Reported measurements

Experiment gives Al13Co4 (orthorhombic o-Al13Co4) a unit cell of a = 8.158 Å, b = 12.342 Å, c = 14.452 Å.
Experiments find that V2C (P-3m1, Mo2C type, pseudohexagonal) has a unit cell of a = 2.906 Å, c = 4.597 Å.
Experiment gives Rh0.192Mn0.808 (Fm-3m, γ-Mn (fcc), quenched from 1050 °C) a unit cell of a = 3.809 Å.
Experiments find that Ag4P2O7 has a unit cell of a = 9.538 Å, c = 40.83 Å.
Experiments find that Mg2SiO4 (Fd-3m, spinel) has a unit cell of a = 8.082 Å.
Experiments find that Mn3Ga2Ge3O12 (Ia-3d, garnet) has a unit cell of a = 12.053 Å.
Experiment gives USnRh (P-62m, Fe2P type) a unit cell of a = 7.365 Å, c = 3.993 Å.
Experiments find that Tm4Os7Ge6 (Im-3m, U4Re7Si6 type) has a unit cell of a = 8.276 Å.
Experiment gives CuTlSe2 (I-42d, chalcopyrite, 300 K) a unit cell of a = 5.83 Å.
Experiment gives CdCr2O4 (Fd-3m, spinel) a unit cell of a = 8.596 Å.
Experiment gives ZnTe (F-43m, zincblende, 298 K) a unit cell of a = 6.104 Å.
Experiments find that NiSe1.275 (powder, monoclinic, distorted NiAs type, 293 K) has a unit cell of a = 6.206 Å, b = 3.635 Å.